Experimental results

According to lab measurements, NiSeTe (P-3m1, CdI2 type) has a unit cell of a = 3.7 Å, c = 5.15 Å. In the laboratory, MnBr2(H2O)2 shows a unit cell of a = 7.763 Å, b = 8.99 Å, c = 3.881 Å. According to lab measurements, Nb0.78Si0.22 (Fm-3m, fcc, disordered solid solution, recovered after 60 GPa shock of amorphous alloy) has a unit cell of a = 4.049 Å. According to lab measurements, Mn2SiO4 (tephroite) has a unit cell of a = 6.22 Å, b = 4.86 Å, c = 10.62 Å.